Values from experiment

Al (polycrystal, A-95 commercial-purity aluminium) by measurement -> shear modulus 26 GPa
U (polycrystal, 298 K) by measurement -> shear modulus 73 GPa